{"formula": "Fe3O4 (Fd-3m, magnetite)", "source": "experimental", "density [g/cm³]": 5.2}
{"formula": "SiO2 (low tridymite, monoclinic)", "source": "experimental", "density [g/cm³]": 2.3}
{"formula": "Ca6Si2O7(OH)6 (P-3, jaffeite, from X-ray cell)", "source": "experimental", "density [g/cm³]": 2.6}
{"formula": "Ca3Al2O6 (Pa-3, cubic)", "source": "experimental", "density [g/cm³]": 3}
{"formula": "Rh5Ge3 (calculated from X-ray cell)", "source": "experimental", "density [g/cm³]": 11}
{"formula": "CoSi (300 K)", "source": "experimental", "density [g/cm³]": 6.6}
{"formula": "TlBr (Pm-3m, CsCl type)", "source": "experimental", "density [g/cm³]": 7.5}
{"formula": "PbO2 (P42/mnm, plattnerite)", "source": "experimental", "density [g/cm³]": 9.4}